Values from experiment

compound, source, density [g/cm³]
"BiVO4 (Pbcn, pucherite, calculated from unit cell)", lab-measured, 6.6
Na6Mg2(SO4)(CO3)4 (tychite), lab-measured, 2.6
Sb2Se3 (300 K), lab-measured, 5.8
"Cs2Mg(SO4)2(H2O)6 (monoclinic, 293 K)", lab-measured, 2.7
"Ca2SnS4 (orthorhombic, calculated from X-ray cell)", lab-measured, 2.9
"NH4NO3 (α, tetragonal, low-temperature phase, measurement temperature uncertain)", lab-measured, 1.7
Sc2(SO4)3 (R-3), lab-measured, 2.6
"PbS (Fm-3m, galena, specific gravity of mineral)", lab-measured, 7.6
"V (Im-3m, polycrystal, bcc, powder-sintered, 99.8% purity)", lab-measured, 6.1
"Al2SiO4F2 (Pnma, topaz, specific gravity, colourless natural gem)", lab-measured, 3.6
Ca3Fe2(SiO4)3 (andradite garnet), lab-measured, 3.9
"TiO2 (Pbca, brookite, 273 K)", lab-measured, 4.1